composition & method & monoclinic angle β [°] \\
\hline
(H3O(H2O)3)2Tc6Br11 & experiment & 101 \\
Al4Si4O10(OH)8 (dickite 2M1) & experiment & 104 \\